| composition | unit cell, lab-measured |
|---|---|
| CuNa2(SO4)2(H2O)2 (kröhnkite) | a = 5.78 Å, b = 12.58 Å, c = 5.48 Å |
| Fe2Si2O6 (orthoferrosilite) | a = 18.43 Å, b = 9.06 Å, c = 5.26 Å |
| MnZrF6 (Fm-3m, powder, cubic, ordered ReO3 type) | a = 8.17 Å |
| Zn2In2S5 (hexagonal, polytypes IIIa and IIIb) | c = 46.27 Å |
| PtO (tetragonal, PtO type) | a = 3.04 Å, c = 5.34 Å |
| Ca2Na2Nb4O13 (I4/mmm) | a = 3.872 Å, c = 36.937 Å |
| RbCrI3 (powder, γ, 1.2 K) | a = 13.586 Å, b = 7.923 Å, c = 14.094 Å |
| NaTaO3 (cubic perovskite type) | a = 3.888 Å |
| GdBa2Cu3O7 (oxygen content 7-δ) | c = 11.708 Å |
| SiO2 (coesite, B2/b setting, unique axis c, gamma 120.0 deg) | a = 7.17 Å, b = 7.17 Å, c = 12.38 Å |
| Li4GeS4 (orthorhombic) | c = 6.162 Å |
| Na2VO(SO4)2 | a = 6.303 Å, b = 6.803 Å, c = 16.682 Å |